Table 2. Band gap of some solids
Material	Eg (eV)
LuRuB2	0
VRu	0